Os₄Al₁₃ is a metallic conductor, and has no band gap. The band gap of OsTa is 0 eV, as it is metallic.